Ce(SO4)2(H2O)4 (orthorhombic, modification 1) by measurement -> unit cell a = 26.59 Å, b = 11.93 Å, c = 5.73 Å
CuUO2(OH)4 (vandenbrandeite) by measurement -> unit cell a = 7.86 Å, b = 5.45 Å, c = 6.09 Å
HSbO3 (powder, monoclinic, ion-exchanged from LiSbO3, about 0.12 H2O) by measurement -> unit cell a = 8.68 Å, b = 4.75 Å, c = 5.26 Å
Sr4Sc2O6Fe2P2 (42622 type) by measurement -> unit cell a = 4.02 Å, c = 15.54 Å